Ge10Ir4Y5 has no band gap: it is a metal. Ir4Si10Y5 has no band gap: it is a metal.